Task: give the experimental result for InP (film, 1e+20 carriers per cm³, Se-doped n-type LPE layer, Hall, 77 K).
Answer: electron mobility 478 cm²/(V s)

Q: What electron mobility has been measured for In2O3 (film, approximate, crystalline film deposited at room temperature by PLD, Hall, 298 K)?
A: 34 cm²/(V s).

Q: What electron mobility has been measured for Si (intrinsic (lattice) mobility, Hall, 298 K)?
A: 1560 cm²/(V s).

Task: give the experimental result for SiC (F-43m, film, 3e+16 carriers per cm³, 3C, undoped n-type epilayer on Si(100), Hall, 298 K).
Answer: electron mobility 770 cm²/(V s)

Task: give the experimental result for ZnO (film, 4e+18 carriers per cm³, n-type, phosphorus-implanted, annealed in oxygen, Hall, 298 K).
Answer: electron mobility 54 cm²/(V s)

Q: What electron mobility has been measured for ZnSe (1e+17 carriers per cm³, n-type, Al-based dopant, Hall, 298 K)?
A: 460 cm²/(V s).

Task: give the experimental result for Ga0.47In0.53As (film, 2e+14 carriers per cm³, nominally undoped n-type MOCVD epilayer on InP, nearly lattice-matched, Hall, 77 K).
Answer: electron mobility 130000 cm²/(V s)

Task: give the experimental result for Ga2O3 (film, β, Si-doped 1.2e18 cm-3, homoepitaxial film on (010), Hall, 298 K).
Answer: electron mobility 72 cm²/(V s)

Task: give the experimental result for Ga0.47In0.53As (film, 2e+15 carriers per cm³, epilayer lattice matched to InP, 300 K).
Answer: electron mobility 12000 cm²/(V s)

Q: What electron mobility has been measured for GaS (Hall)?
A: 12 cm²/(V s).

Q: What electron mobility has been measured for PbTe (film, 6e+15 carriers per cm³, n-type epilayer, 4.5 um thick, 20 K)?
A: 465000 cm²/(V s).

Task: give the experimental result for CdIn2S4 (1.2e+14 carriers per cm³, grown with S excess, Hall, 125 K).
Answer: electron mobility 20 cm²/(V s)

Task: give the experimental result for GaAs (zincblende, drift, 300 K).
Answer: electron mobility 8500 cm²/(V s)

Task: give the experimental result for SiC (P63mc, 9e+15 carriers per cm³, 6H, n-type, compensated, 873 K).
Answer: electron mobility 21 cm²/(V s)

Q: What electron mobility has been measured for GaP?
A: 120 cm²/(V s).

Task: give the experimental result for InP (film, 2.8e+16 carriers per cm³, n-type epilayer grown by CBE, Hall).
Answer: electron mobility 2740 cm²/(V s)